Laboratory data

| compound | melting point [°C], measured |
|---|---|
| ZrO2 (Fm-3m, cubic CaF2 type, congruent) | 2710 |
| Bi2Se3 (congruent) | 706 |
| HCl (solid) | -114.7 |
| HfN (Fm-3m, NaCl type, at 0.1 MPa) | 3350 |
| Pb6In10S21 (monoclinic, congruent) | 905 |
| MoO3 | 785 |
| B10H14 (monoclinic) | 99.5 |
| Pu | 635 |
| TeI4 | 259 |
| Al2Se3 | 977 |
| Pb3Sb4S9 (incongruent) | 600 |
| BeCl2 (α) | 415 |
| Cs3LaF6 (congruent) | 795 |
| Al(NO3)3(H2O)9 (monoclinic) | 73.6 |
| Mg2Ge | 1117 |
| XeO2F2 (solid) | 30.8 |